Experimental results

- Ba2Al4Si6O20(H2O)8 (P-421m, edingtonite): unit cell (lab-measured) a = 9.581 Å, c = 6.526 Å
- Ca1.55Gd0.45MnO4 (orthorhombic): unit cell (lab-measured) a = 5.373 Å, b = 5.334 Å, c = 11.73 Å
- Tl4O3 (monoclinic): unit cell (lab-measured) a = 7.62 Å, b = 3.47 Å, c = 10.89 Å
- CaUO3 (Ia-3, Mn2O3 type): unit cell (lab-measured) a = 10.73 Å